Measured properties

Researchers measured Ni9Sb2S8 (P4/mmm, tučekite) and found that its density is 6.14 g/cm³.

When CuS (covellite, 298 K) is measured, the density is 4.68 g/cm³.

Researchers measured SiO2 (polycrystal, quartz, flint, microcrystalline) and found that its density is 2.65 g/cm³.

When Ni0.35Zn0.65Fe1.748Al0.252O4 (Fd-3m, ceramic, spinel, X-ray density) is measured, the density is 5.29 g/cm³.

Researchers measured W (β, cubic, X-ray density) and found that its density is 18.94 g/cm³.

When CaAl2Si7O18(H2O)6 (heulandite, specific gravity of mineral) is measured, the density is 2.2 g/cm³.

Researchers measured Ca3Fe2Si3O12 (Ia-3d, garnet) and found that its density is 3.85 g/cm³.

Researchers measured NaCl (defect-free crystal) and found that its density is 2.165 g/cm³.

Researchers measured MnSi2 (tetragonal) and found that its density is 5.24 g/cm³.

Researchers measured Al7Cu4Ni and found that its density is 5.48 g/cm³.

Researchers measured ZrH1.81 and found that its density is 5.62 g/cm³.

Researchers measured NH4Dy(SO4)2(H2O)4 (298 K) and found that its density is 2.78 g/cm³.

When Al2Te3 (P63mc, disordered-vacancy wurtzite type) is measured, the density is 4.54 g/cm³.

Researchers measured Cs2Mn(SeO4)2(H2O)6 (293 K) and found that its density is 3.008 g/cm³.

When Pb4Sn4FeSb2S13 (incaite) is measured, the density is 5.75 g/cm³.

Researchers measured MgB2 (hexagonal, 298 K) and found that its density is 2.57 g/cm³.

When CaBe4(PO4)2(OH)4(H2O)0.5 (glucine) is measured, the density is 2.32 g/cm³.

When Na2SO4 (metathenardite, 298 K) is measured, the density is 2.697 g/cm³.

Researchers measured Al10N8O3 (20H, calculated from X-ray cell) and found that its density is 3.302 g/cm³.

Researchers measured AgGaP2Se6 (β, trigonal, calculated from lattice parameters) and found that its density is 5.05 g/cm³.

When EuB6 is measured, the density is 4.895 g/cm³.

When Pd (300 K) is measured, the density is 12.1 g/cm³.

Researchers measured U0.8Pu0.2O2 (Fm-3m, CaF2 type) and found that its density is 11.04 g/cm³.

When NiTeSe (P-3m1, kitkaite, from lattice constants) is measured, the density is 7.19 g/cm³.

Researchers measured Pt0.9078Ru0.0922 (composition converted from weight percent) and found that its density is 20.67 g/cm³.

Researchers measured Na2HPO4(H2O)12 (approximate value) and found that its density is 1.5 g/cm³.

Researchers measured SiO2 (P63/mmc, high (β) tridymite, high-temperature polymorph) and found that its density is 2.22 g/cm³.

When La13Al12Si18O15N39 (cubic, calculated from X-ray cell) is measured, the density is 4.622 g/cm³.

Researchers measured Al2SiO5 (P-1, kyanite, natural mineral, given as specific gravity) and found that its density is 3.6 g/cm³.

When CuHoPbS3 (orthorhombic, calculated from X-ray cell) is measured, the density is 6.858 g/cm³.

When Fe0.302Ni0.698 is measured, the density is 8.51 g/cm³.

Researchers measured Cs (printed as specific gravity, 293 K) and found that its density is 1.9 g/cm³.